Laboratory data

Task: give the experimental result for MnO (mean first-shell radius, corrected, for Mn-O).
Answer: bond length 2.22 Å

Q: What bond length has been measured for Cu4Fe5S8 (P222, haycockite, average, for Fe-S)?
A: 2.3 Å.

Task: give the experimental result for K2Pt(CN)4Br0.3(H2O)2.3 (Pt-Pt spacing along the chain, for Pt-Pt).
Answer: bond length 2.89 Å

Task: give the experimental result for Mg28Ge10O48 (Pbam, Ge(1)-O(2), octahedral Ge, for Ge-O).
Answer: bond length 1.918 Å

Task: give the experimental result for Si (Fd-3m, diamond, for Si-Si).
Answer: bond length 2.346 Å

Task: give the experimental result for Cs2O (R-3m, anti-CdCl2 type, for Cs-O).
Answer: bond length 2.86 Å

Q: What bond length has been measured for Pt (Fm-3m, from (111) surface lattice constant, for Pt-Pt)?
A: 2.77 Å.

Task: give the experimental result for Sr2CuO3.9 (I4/mmm, powder, K2NiF4 type, for Cu-O).
Answer: bond length 1.9 Å

Task: give the experimental result for Zn (hcp, for Zn-Zn, 298 K).
Answer: bond length 2.7 Å

Q: What bond length has been measured for NdPtSb (P63mc, modified CaIn2-type, for Pt-Sb)?
A: 2.647 Å.

Task: give the experimental result for Zr4Co4Ge7 (V-phase, for Zr-Zr).
Answer: bond length 3.29 Å

Q: What bond length has been measured for La2O3 (La2O3 type, mean M-O distance, seven-coordinate metal, for La-O)?
A: 2.55 Å.

Task: give the experimental result for Al2O3 (R-3c, corundum, shorter of two Al-O distances, for Al-O).
Answer: bond length 1.85 Å

Task: give the experimental result for KMnF3 (for Mn-F).
Answer: bond length 2.1 Å

Task: give the experimental result for Sr (Fm-3m, fcc, for Sr-Sr).
Answer: bond length 4.28 Å

Q: What bond length has been measured for Zn (hcp, for Zn-Zn)?
A: 2.659 Å.